When NaNO2 (for Na-N, 435 K) is measured, the bond length is 2.6 Å. When FeP (Pnma, MnP type, for Fe-P) is measured, the bond length is 2.3 Å. Researchers measured Ge (α, cF8, for Ge-Ge, 298 K) and found that its bond length is 2.5 Å. When SiO2 (cristobalite, mean over coordination polyhedron, for Si-O) is measured, the bond length is 1.6 Å. When OsP2 (loellingite, for P-P, 298 K) is measured, the bond length is 2.2 Å. When Cu7S4 (anilite, Cu(3) site, longest, for Cu-S) is measured, the bond length is 2.4 Å. When (NH4)2BeF4 (Pnma, I, average in BeF4 ion, corrected for thermal vibration, for Be-F, 293 K) is measured, the bond length is 1.5 Å. Researchers measured NaSbF4 (shortest bond at Sb site, for Sb-F) and found that its bond length is 1.9 Å. When Cs2Mo6S6 (P63/m, powder, Tl2Mo6Se6 type, shortest of the Mo-chalcogen distances, for Mo-S) is measured, the bond length is 2.5 Å. When Au (Fm-3m, fcc, for Au-Au) is measured, the bond length is 2.9 Å. Researchers measured Mn2P2O7 (mean over PO4 tetrahedron, split-atom refinement, for P-O) and found that its bond length is 1.5 Å. Researchers measured CsHgCl3 (two short bonds of distorted octahedron, for Hg-Cl) and found that its bond length is 2.3 Å. When PCl5 (in PCl4+ ion, for P-Cl) is measured, the bond length is 2 Å. Researchers measured FeSO4(OH)(H2O)2 (Pnma, parabutlerite, shortest S-O, for S-O) and found that its bond length is 1.4 Å. Researchers measured Li2N2 (for N-N) and found that its bond length is 1.3 Å. When Li3FeN2 (Ibam, fluorite-derived, mean over 4 neighbours, for Fe-N) is measured, the bond length is 2 Å. When Gd4.67(SiO4)3O (P63/m, apatite type, P63/m, average over 7-coordinate Gd1 site, for Gd-O) is measured, the bond length is 2.4 Å. When P5N5Cl10 (P212121, cyclic pentamer, orthorhombic, molecular crystal, for P-N) is measured, the bond length is 1.5 Å. When Mn7(SiO4)3(OH)2 (P21/c, leucophoenicite, shortest, Mn(3)-O(3), for Mn-O) is measured, the bond length is 2.1 Å. When SnCl4 (intramolecular bond in molecular crystal, for Sn-Cl) is measured, the bond length is 2.3 Å. Researchers measured CaCN2 (for C-N) and found that its bond length is 1.2 Å. When SbBr3 (α, three closer neighbours, for Sb-Br) is measured, the bond length is 2.5 Å. When Na (bcc, for Na-Na, 293 K) is measured, the bond length is 3.7 Å. Researchers measured ZnF2(Pb5(CrO4)3SiO4)2 (P-1, hemihedrite, Zn-O(11), two bonds, for Zn-O) and found that its bond length is 2.2 Å.